Laboratory data

Measurements on PdSbSe (P213, milotaite, cubic) yield a unit cell of a = 6.32 Å.

By experiment, one obtains for SnBi2Te4 (trigonal) a unit cell of a = 4.4 Å.

Measurements on LaIr4Ge3Sb9 (Im-3, polycrystal, skutterudite, nominal composition, refined La occupancy 0.53) yield a unit cell of a = 9.2 Å.

By experiment, one obtains for ThPdIn (P-62m, Fe2P type, along a) a unit cell of a = 7.54 Å.

Measurements on Nb6Sn5 (orthorhombic) yield a unit cell of a = 5.65 Å, b = 9.23 Å, c = 16.81 Å.

Measurements on K2SeO4 (β-K2SO4 type) yield a unit cell of a = 7.66 Å, b = 6 Å, c = 10.47 Å.

Measurements on HK(UO2)(SiO4)(H2O)1.5 (boltwoodite) yield a unit cell of a = 7.07 Å, b = 7.06 Å, c = 6.64 Å.

By experiment, one obtains for Gd5Si3 a unit cell of a = 8.51 Å.

Measurements on AlN (film, cubic (c-AlN), strained film on MgO(100), 110 mJ, grown at 750 C) yield a unit cell of a = 3.93 Å.

By experiment, one obtains for CdIn2Se4 (a = c, 298 K) a unit cell of a = 5.82 Å.

By experiment, one obtains for Cu2HgSnSe4 (tetragonal) a unit cell of c = 11.41 Å.

Measurements on PrHg (Pm-3m, B2) yield a unit cell of a = 3.79 Å.